Ag (film, second, free-electron-like resonance) by measurement -> bulk plasmon energy 6.5 eV
Pb by measurement -> bulk plasmon energy 13.25 eV
C (graphite) by measurement -> bulk plasmon energy 27 eV
CsI (Pm-3m, CsCl structure) by measurement -> bulk plasmon energy 9.8 eV
Ag (polycrystal, volume loss, shifted by interband transitions) by measurement -> bulk plasmon energy 3.76 eV
BN (cubic) by measurement -> bulk plasmon energy 28.5 eV
Be (film, maximum of optical loss function) by measurement -> bulk plasmon energy 19.2 eV
Se (amorphous) by measurement -> bulk plasmon energy 18.3 eV
MoO3 by measurement -> bulk plasmon energy 25 eV
Ti (Im-3m, β) by measurement -> bulk plasmon energy 17.5 eV
ZnO (from loss function, E perpendicular to c, in the basal plane) by measurement -> bulk plasmon energy 18.95 eV
Zn by measurement -> bulk plasmon energy 17 eV
Si by measurement -> bulk plasmon energy 16.7 eV
Cs (at zero wave vector) by measurement -> bulk plasmon energy 2.9 eV
C (amorphous, film, low-loss peak, 5 eV resolution, about 20 nm thick) by measurement -> bulk plasmon energy 24 eV
Cd by measurement -> bulk plasmon energy 9.07 eV
YBa2Cu3O7 (ceramic, approximate, sintered pellet) by measurement -> bulk plasmon energy 25 eV
Cd (film, from light emission of electron-bombarded thin film, not energy loss) by measurement -> bulk plasmon energy 9.1 eV
Tb by measurement -> bulk plasmon energy 13.3 eV
C (Fd-3m, diamond) by measurement -> bulk plasmon energy 33 eV
Mg (film, from p-polarized light transmission minimum, not energy loss) by measurement -> bulk plasmon energy 10.2 eV
Ti0.92Al0.08 (P63/mmc, α (hcp)) by measurement -> bulk plasmon energy 17.4 eV
InSb (amorphous) by measurement -> bulk plasmon energy 13.2 eV
ZnO (P63mc, wurtzite, averaged over both directions) by measurement -> bulk plasmon energy 18.5 eV